Experiment gives Pb a heat of fusion of 4.602 kJ/mol. Experiments find that NaI has a heat of fusion of 23.6 kJ/mol. Experiment gives Na a heat of fusion of 2.5 kJ/mol. Experiments find that HF (Cmcm, orthorhombic) has a heat of fusion of 3.928 kJ/mol. Experiment gives Ar (Fm-3m, fcc) a heat of fusion of 1.17 kJ/mol. Experiment gives Ag a heat of fusion of 11 kJ/mol. Experiment gives SiO2 (tridymite) a heat of fusion of 8.996 kJ/mol. Experiments find that RbOH has a heat of fusion of 8.871 kJ/mol.